Measured properties

Ti2O3 by measurement -> melting point 2112 K
FeCl3 by measurement -> melting point 577.15 K
TaC by measurement -> melting point 4217 K
Al23O27N5 (ceramic, spinel) by measurement -> melting point 2425 K
TlI (I, red) by measurement -> melting point 713 K
Zn2P2O7 by measurement -> melting point 1293 K
XeF4 (solid) by measurement -> melting point 390.1 K
TiS (hexagonal, column does not distinguish melting from decomposition) by measurement -> melting point 2322 K
Ag2Se (Im-3m, β) by measurement -> melting point 1170 K
W (cubic) by measurement -> melting point 3660 K
KAg(PO3)2 (incongruent) by measurement -> melting point 703 K
Na4CaSi3O9 by measurement -> melting point 1414 K